Values from experiment

In the laboratory, ZnGa2O4 (Fd-3m, spinel) shows a unit cell of a = 8.37 Å. In the laboratory, Fe3C (cementite) shows a unit cell of a = 4.52 Å, b = 5.09 Å, c = 6.74 Å. According to lab measurements, P4S6 (β) has a unit cell of a = 7.017 Å, b = 12.04 Å, c = 11.485 Å. According to lab measurements, EuO (fcc) has a unit cell of a = 5.14 Å. In the laboratory, GdBa2Cu3O7 (orthorhombic 123) shows a unit cell of a = 3.836 Å. According to lab measurements, PbBi2S4 (galenobismutite, orthorhombic) has a unit cell of c = 4.081 Å. According to lab measurements, Mg3Si2O5(OH)4 (P31m, lizardite, natural serpentinite sample) has a unit cell of a = 5.329 Å. In the laboratory, CsFeF4 (I-4c2, β) shows a unit cell of a = 12.491 Å, c = 13.272 Å. According to lab measurements, Zn3(PO4)2 (β) has a unit cell of a = 9.393 Å, b = 9.17 Å, c = 8.686 Å. According to lab measurements, V4O7 (triclinic, A-1 cell, 298 K) has a unit cell of a = 5.509 Å, b = 7.008 Å, c = 12.256 Å. In the laboratory, ZrC0.8 (298 K) shows a unit cell of a = 4.689 Å. According to lab measurements, K (Im-3m, bcc, 298 K) has a unit cell of a = 5.344 Å. According to lab measurements, Hg0.8Cr0.2Ba2Ca2Cu3O8.1 (1223, nominal composition) has a unit cell of a = 3.873 Å, c = 15.625 Å. In the laboratory, LuCo0.64Si2 (CeNiSi2 type) shows a unit cell of a = 3.928 Å, b = 15.888 Å, c = 3.857 Å. In the laboratory, Tl1.1Ca1.8Ba2Cu3.0O9.7 (Tl1223, primitive tetragonal) shows a unit cell of a = 3.843 Å, c = 15.871 Å. In the laboratory, Gd0.33TaO3 (orthorhombic perovskite) shows a unit cell of a = 3.87 Å, b = 3.89 Å, c = 7.73 Å.